Task: give the experimental result for FeSi2.33 (298 K).
Answer: standard entropy 16.6 cal/(mol K)

Q: What standard entropy has been measured for Cu2S (γ, derived from equilibrium data with literature thermochemical values, 298 K)?
A: 29.6 cal/(mol K).

Task: give the experimental result for TlNO3 (298 K).
Answer: standard entropy 38.4 cal/(mol K)

Task: give the experimental result for FeS (α, 298 K).
Answer: standard entropy 14.41 cal/(mol K)

Task: give the experimental result for Ag (298 K).
Answer: standard entropy 10 cal/(mol K)

Task: give the experimental result for AgP3 (298 K).
Answer: standard entropy 25.2 cal/(mol K)

Task: give the experimental result for Gd2O3 (includes estimated low-temperature extrapolation, 298.15 K).
Answer: standard entropy 36 cal/(mol K)

Q: What standard entropy has been measured for K2HPO4 (298 K)?
A: 41.99 cal/(mol K).

Task: give the experimental result for PtS2 (298 K).
Answer: standard entropy 17.8 cal/(mol K)

Task: give the experimental result for MnF2 (polycrystal, 298.15 K).
Answer: standard entropy 22.043 cal/(mol K)

Q: What standard entropy has been measured for Cd(OH)2 (active form, 298 K)?
A: 22.8 cal/(mol K).

Task: give the experimental result for CdSO4 (298.1 K).
Answer: standard entropy 31.3 cal/(mol K)